composition, source, activation energy of diffusion [kcal/mol]
"Na (polycrystal, for Cd, 273 to 363 K)", experimental, 9.76
"Ti (Im-3m, β (bcc), low-temperature range of non-Arrhenius data, for Nb, 1173 to 1523 K)", experimental, 34.9
"Zr0.48Nb0.52C0.8 (for C, 2500 to 3100 K)", experimental, 100.5
Si (for O), experimental, 58.5
"Ni (polycrystal, for Ni, 1173 to 1473 K)", experimental, 69.2
"ZrC0.96 (for C, 1873 to 2373 K)", experimental, 114
"Fe0.85S (P63/mmc, NiAs type, for Fe, along c, 623 to 970 K)", experimental, 23
"Li (polycrystal, for Sn, 381 to 447 K)", experimental, 15